compound & method & spin-orbit splitting of the valence band [meV] \\
\hline
SiC (P63mc, 4H) & experiment & 6.8 \\
CuInTe2 & experiment & 610 \\